Measured properties

Q: What activation energy of diffusion has been measured for Cu (for S, 1023 to 1273 K)?
A: 206 kJ/mol.

Task: give the experimental result for Au (fcc, for Au, 1031 to 1333 K).
Answer: activation energy of diffusion 174.1 kJ/mol